Experimental results

In the laboratory, EuY2S4 (I-43d, powder, Th3P4 type) shows a unit cell of a = 8.456 Å. According to lab measurements, Ag14Pt72Si14 (P4/mmm, powder, TlAsPd5 type) has a unit cell of a = 3.961 Å, c = 6.993 Å. According to lab measurements, Ni50Mn25Ga24Fe1 (Fm-3m, polycrystal, L2_1 austenite, as-spun fibre, nominal composition, 298 K) has a unit cell of a = 5.829 Å. In the laboratory, Nd1.1FeCo3B4 (rare-earth sublattice subcell of composite structure, 298 K) shows a unit cell of c = 3.617 Å. In the laboratory, NaNbO3 (tetragonal perovskite, 698 K) shows a unit cell of a = 7.856 Å, c = 15.712 Å. According to lab measurements, Ni3Si2 (Ni3Si2 type) has a unit cell of a = 12.229 Å, b = 10.805 Å, c = 6.924 Å. In the laboratory, Y2Co13SiB shows a unit cell of a = 8.579 Å, c = 11.629 Å. According to lab measurements, Sr(OH)2(H2O)8 (P4/mcc, tetragonal) has a unit cell of a = 8.97 Å, c = 11.55 Å. In the laboratory, NH4Fe(SO4)2(H2O)12 (cubic alum, 298 K) shows a unit cell of a = 12.318 Å. In the laboratory, K2Mn(NH2)4 shows a unit cell of a = 7.45 Å, b = 7 Å, c = 13.56 Å. According to lab measurements, Mg2Er (P63/mmc, MgZn2 type) has a unit cell of c = 9.71 Å. In the laboratory, Gd2Te3 (Sb2S3 type) shows a unit cell of a = 11.96 Å, b = 4.29 Å, c = 11.75 Å.